According to lab measurements, FeO (bulk) has a Néel temperature of 198 K.

According to lab measurements, USb (Fm-3m, NaCl type) has a Néel temperature of 241 K.

According to lab measurements, CoBr2(H2O)6 has a Néel temperature of 3.07 K.

According to lab measurements, RbFeCl3 has a Néel temperature of 2.5 K.

According to lab measurements, CePt4Ge10.1Sb1.9 (Im-3, skutterudite) has a Néel temperature of 0.89 K.

According to lab measurements, MnO (lambda-point, with break in susceptibility) has a Néel temperature of 115.9 K.

In the laboratory, Gd2NiGe3 (P6/mmm, polycrystal, AlB2-derived hexagonal, from slope change in resistance) shows a Néel temperature of 5.5 K.

According to lab measurements, CoFeF5(H2O)2 (magnetic ordering temperature, printed as T_N) has a Néel temperature of 34.5 K.